Measured properties

By experiment, one obtains for GaN (chemically cleaned, air-exposed surface, with Fe) a Schottky barrier for electrons of 0.85 eV.

Measurements on Si ((100) face, n-type, with TiN) yield a Schottky barrier for electrons of 0.49 eV.

By experiment, one obtains for InP (n-type; average where reported values spread, with Sn, 300 K) a Schottky barrier for electrons of 0.35 eV.

Measurements on SiC (P63mc, film, 6H, n-type epitaxial layer, with Ti) yield a Schottky barrier for electrons of 0.96 eV.

By experiment, one obtains for SiC (P63mc, (0001) face, 4H, n-type, as-deposited, ideality 1.05, with TiW) a Schottky barrier for electrons of 1.22 eV.

Measurements on Ta2O5 (film, PECVD film, 14 nm, with W) yield a Schottky barrier for electrons of 1 eV.

Measurements on GaAs (n-type, highest reported value, with Al, 300 K) yield a Schottky barrier for electrons of 0.93 eV.

By experiment, one obtains for Si (n-type Si, with NiSi) a Schottky barrier for electrons of 0.68 eV.

Measurements on Ga2O3 (C2/m, film, β, n-type HVPE epilayer, before irradiation, ideality factor 1.13-1.21, with Ni, 300 K) yield a Schottky barrier for electrons of 1.17 eV.

By experiment, one obtains for SiC (P63mc, (0001) face, 4H, n-type, ideality 1.05, with Ni) a Schottky barrier for electrons of 1.59 eV.

By experiment, one obtains for GaN (chemically cleaned, air-exposed surface, with Pt) a Schottky barrier for electrons of 1.6 eV.

Measurements on SiC (P63mc, (0001) face, 6H, n-type, Si-terminated face, epitaxial Ti, annealed at 700 C, with Ti) yield a Schottky barrier for electrons of 1.04 eV.